Laboratory data

[measured] TbMn6Sn5.46In0.54 (ferrimagnetic ordering, printed as Néel point): Curie temperature = 397 K
[measured] SnMn2O4: Curie temperature = 53 K
[measured] La0.5Ca0.5MnO3 (approximate, in 1 T field): Curie temperature = 225 K
[measured] NiFe2O4 (ferrimagnetic): Curie temperature = 868 K
[measured] Nd(Co0.78Fe0.22)9Si2 (I41/amd, polycrystal, BaCd11-derived tetragonal): Curie temperature = 556 K
[measured] Dy (α'): Curie temperature = 89 K
[measured] GdMn0.2Fe0.8O2.8F0.2: Curie temperature = 625 K
[measured] Al0.06Fe1.94O3 (ε): Curie temperature = 496 K
[measured] Eu2K6Cd5Ge41 (type-I clathrate): Curie temperature = 9.3 K
[measured] La0.05Gd0.95TiO3 (Pnma): Curie temperature = 22 K
[measured] NiCr2O4: Curie temperature = 60 K
[measured] SmFe4As12 (polycrystal, filled skutterudite): Curie temperature = 39 K
[measured] GdZn: Curie temperature = 270 K
[measured] CrTi3S6: Curie temperature = 15 K
[measured] Mn3.08Ga0.92C (antiperovskite, second-order ferromagnetic-paramagnetic transition): Curie temperature = 324 K
[measured] La2CoMnO6 (double perovskite): Curie temperature = 226 K
[measured] Fe70Cr10B20 (amorphous, approximate, melt-spun ribbon, nominal composition): Curie temperature = 400 K
[measured] Cu1.5Mn1.5O4: Curie temperature = 80 K
[measured] La0.80Ca0.20MnO3 (orthorhombic): Curie temperature = 198 K
[measured] La0.7Ca0.3MnO3 (onset of ferromagnetic magnetization): Curie temperature = 225 K
[measured] GdCo11FeB6 (R-3m): Curie temperature = 148 K
[measured] Co3Pt (Pm-3m, L1_2): Curie temperature = 1190 K
[measured] Fe3Si (Fm-3m, DO3): Curie temperature = 805 K
[measured] FeCr2O4 (chromite): Curie temperature = 80 K